{"formula": "La2Se3 (I-43d, Th3P4 type, incongruent)", "source": "lab-measured", "melting point [°C]": 1650}
{"formula": "W", "source": "lab-measured", "melting point [°C]": 3396}
{"formula": "YAlO3 (Pnma)", "source": "lab-measured", "melting point [°C]": 1850}
{"formula": "FeCl3(H2O)6", "source": "lab-measured", "melting point [°C]": 36.5}
{"formula": "Dy", "source": "lab-measured", "melting point [°C]": 1411}
{"formula": "Pb2O(SO4)", "source": "lab-measured", "melting point [°C]": 975}
{"formula": "K2BaCl4", "source": "lab-measured", "melting point [°C]": 670}
{"formula": "SrI2", "source": "lab-measured", "melting point [°C]": 534}
{"formula": "Cs7O", "source": "lab-measured", "melting point [°C]": 4.3}
{"formula": "Lu2O3 (cubic)", "source": "lab-measured", "melting point [°C]": 2490}
{"formula": "KAsF6", "source": "lab-measured", "melting point [°C]": 400}
{"formula": "Al2O3 (R-3c, ruby, Cr-doped (ruby))", "source": "lab-measured", "melting point [°C]": 2044}
{"formula": "YbF3", "source": "lab-measured", "melting point [°C]": 1145}
{"formula": "Pt0.947W0.053 (liquidus)", "source": "lab-measured", "melting point [°C]": 1845}
{"formula": "KTb(SO4)2 (incongruent)", "source": "lab-measured", "melting point [°C]": 884}
{"formula": "Hf (rounded to nearest 100 °C)", "source": "lab-measured", "melting point [°C]": 2200}
{"formula": "Cr3Si", "source": "lab-measured", "melting point [°C]": 1750}
{"formula": "Fe3P", "source": "lab-measured", "melting point [°C]": 1150}
{"formula": "B4C (incongruent)", "source": "lab-measured", "melting point [°C]": 2450}
{"formula": "OsF6 (cubic)", "source": "lab-measured", "melting point [°C]": 33}
{"formula": "Br2 (solid)", "source": "lab-measured", "melting point [°C]": -8}
{"formula": "PbBr2 (PbCl2 type)", "source": "lab-measured", "melting point [°C]": 373}
{"formula": "S (orthorhombic α (S8))", "source": "lab-measured", "melting point [°C]": 113}
{"formula": "AuAg3Te2 (high temperature modification)", "source": "lab-measured", "melting point [°C]": 735}
{"formula": "MnSi (congruent)", "source": "lab-measured", "melting point [°C]": 1276}
{"formula": "CuFe2O4 (Fd-3m, spinel)", "source": "lab-measured", "melting point [°C]": 1560}
{"formula": "KN3", "source": "lab-measured", "melting point [°C]": 350}
{"formula": "Ni10P3Sn (congruent, approximate)", "source": "lab-measured", "melting point [°C]": 1010}
{"formula": "Na2S2O7", "source": "lab-measured", "melting point [°C]": 402}
{"formula": "Pr", "source": "lab-measured", "melting point [°C]": 940}
{"formula": "CaBPO5 (incongruent)", "source": "lab-measured", "melting point [°C]": 1045}
{"formula": "B3N3H6", "source": "lab-measured", "melting point [°C]": -58}